[experimental] N (solid): melting point = -209.9 °C
[experimental] CeS: melting point = 2445 °C
[experimental] Na3AlF6: melting point = 1009 °C
[experimental] TiBr4: melting point = 40 °C